Reported measurements

Measurements on Ge (for N2) yield a heat of adsorption of 12.6 kJ/mol.